Researchers measured MgCuBi (C1 type (fluorite-like)) and found that its unit cell is a = 6.26 Å.
Researchers measured Pb8Mn(Si2O7)3 (R-3c, barysilite) and found that its unit cell is a = 9.821 Å, c = 38.38 Å.
When Na5Sn3Tl is measured, the unit cell is a = 7.344 Å, b = 13.443 Å, c = 11.406 Å.
When YBa2Cu3O7 (powder, orthorhombic, oxygen content 7-x) is measured, the unit cell is a = 3.82 Å, b = 3.89 Å, c = 11.66 Å.